compound	Curie temperature (experimental) [K]
La0.5Ca0.5MnO3 (bulk and relaxed thin films)	195
Co2MnSn (Heusler)	829